{"formula": "Cu3SbS4 (I-42m, famatinite, 299 K)", "source": "lab-measured", "unit cell": "a = 5.384 Å, c = 10.77 Å"}
{"formula": "RuAsSe (arsenopyrite type, 298 K)", "source": "lab-measured", "unit cell": "a = 6.08 Å"}